- NaNdSe2 (R-3m, α-NaFeO2 type, hexagonal axes): unit cell (lab-measured) a = 4.25 Å, c = 20.82 Å
- Cd3N2 (anti-Tl2O3 type): unit cell (lab-measured) a = 10.79 Å